According to lab measurements, Te (film, polycrystalline film, 298 K) has a density of 6.1 g/cm³.
In the laboratory, CsSmGeS4 (orthorhombic, calculated from X-ray cell) shows a density of 4.12 g/cm³.
According to lab measurements, Pb0.9895Tl0.0105 (77 K) has a density of 11.551 g/cm³.
According to lab measurements, CaSO4 (Cmcm, anhydrite, measured specific gravity) has a density of 2.98 g/cm³.
According to lab measurements, Rh2O3 (hexagonal) has a density of 8.2 g/cm³.
In the laboratory, O2 (β) shows a density of 1.495 g/cm³.
According to lab measurements, Ti (hexagonal, 1073 K) has a density of 4.4089 g/cm³.
According to lab measurements, KHg (KHg type, triclinic) has a density of 5.47 g/cm³.
In the laboratory, SiC (α, wurtzite type) shows a density of 3.21 g/cm³.
In the laboratory, B2O3 (amorphous, vitreous) shows a density of 1.81 g/cm³.
In the laboratory, Ba(Pb0.8Tl0.2)3 (P63/mmc, powder, X-ray density) shows a density of 9.55 g/cm³.
According to lab measurements, CdBr2 (R-3m, C19) has a density of 5.192 g/cm³.